Q: What unit cell has been measured for Nd3B2N4 (orthorhombic)?
A: b = 6.27 Å.